As measured, Ba0.5Pb0.5TiO3 is found to have a ferroelectric Curie temperature of 330 °C.
As measured, NaNO2 is found to have a ferroelectric Curie temperature of 165 °C.
As measured, PbBi2Nb2O9 is found to have a ferroelectric Curie temperature of 548 °C.
As measured, BaTiO3 (film, tetragonal perovskite, capacitance maximum, well-crystallized evaporated films) is found to have a ferroelectric Curie temperature of 120 °C.
As measured, Pb0.975Sr0.02K0.005(Zr0.51Ti0.49)0.985Nb0.015O3 (ceramic) is found to have a ferroelectric Curie temperature of 354 °C.
As measured, K0.5Na0.5NbO3 (ceramic, perovskite, air-fired) is found to have a ferroelectric Curie temperature of 420 °C.
As measured, Ba0.8Na0.2Nb1.8O5.4 (tetragonal tungsten bronze, solid solution with 80 mol% BaNb2O6, 20 mol% NaNbO3) is found to have a ferroelectric Curie temperature of 509 °C.
Cd2Nb2O7 (Fd-3m, ceramic, pyrochlore) was studied experimentally, and its ferroelectric Curie temperature equals -88 °C.
As measured, Pb0.75Ba0.25Nb2O6 (ceramic, approximate value) is found to have a ferroelectric Curie temperature of 360 °C.
As measured, Bi3Ti1.5W0.5O9 (Aurivillius) is found to have a ferroelectric Curie temperature of 735 °C.
KSr2Nb5O15 (P4bm) was studied experimentally, and its ferroelectric Curie temperature equals 156 °C.
As measured, PbIn0.14Mg0.1333Nb0.4067Ti0.32O3 (ceramic, textured) is found to have a ferroelectric Curie temperature of 203 °C.
As measured, K0.47Na0.47Ba0.06Nb0.94Zr0.003Ti0.057O3 is found to have a ferroelectric Curie temperature of 318 °C.
As measured, BaTiO3 (ceramic, perovskite, cubic to tetragonal transition, approximate) is found to have a ferroelectric Curie temperature of 120 °C.
As measured, PbFe0.5Nb0.5O3 is found to have a ferroelectric Curie temperature of 95 °C.
PbTiO3 (perovskite) was studied experimentally, and its ferroelectric Curie temperature equals 500 °C.